Laboratory data

## Fe (Fm-3m, austenite (fcc), Mn in austenite, for Mn)
Measured results
diffusion prefactor D0: 0.65 cm²/s

## In0.44Pd0.56 (polycrystal, for Pd, 1039 to 1473 K)
Measured results
diffusion prefactor D0: 0.2 cm²/s

## Fe (polycrystal, α, for Co, 911 to 1041 K)
Measured results
diffusion prefactor D0: 7.19 cm²/s

## Si (for S, 1273 to 1503 K)
Measured results
diffusion prefactor D0: 0.22 cm²/s

## Mo0.23Ni0.77 (polycrystal, for Mo, 1373 to 1573 K)
Measured results
diffusion prefactor D0: 0.2 cm²/s

## Si (interstitial Au, for Au, 973 to 1573 K)
Measured results
diffusion prefactor D0: 0.00024 cm²/s

## Si (interstitial, for Au)
Measured results
diffusion prefactor D0: 0.00024 cm²/s

## Co96Cr4 (polycrystal, for Co, 1373 to 1623 K)
Measured results
diffusion prefactor D0: 0.67 cm²/s

## Co0.1Ni0.9 (chemical interdiffusion, for Ni, 1153 to 1573 K)
Measured results
diffusion prefactor D0: 1.94 cm²/s

## Fe (α, for H, 298 to 353 K)
Measured results
diffusion prefactor D0: 0.000793 cm²/s

## Fe (Im-3m, ferrite, 0.7-3.0 at% Ti, for Ti, 1348 to 1498 K)
Measured results
diffusion prefactor D0: 3.15 cm²/s

## SiC (P63mc, film, 4H, CVD-grown epitaxial layer, joint fit to C and Si data, for Si, 1973 to 2473 K)
Measured results
diffusion prefactor D0: 4.8 cm²/s